Experimental results

composition	density (measured) [g/cm³]
Cu12Sb4S13 (tetrahedrite)	4.99
FeSbS (gudmundite)	6.72
Pt0.9Ir0.1 (composition given as 10% Ir, 293 K)	21.6
MoB2 (P6/mmm, AlB2 type)	7.8